formula	unit cell (measured)
CsGeH3 (TlI type)	a = 5.168 Å, b = 14.435 Å, c = 5.966 Å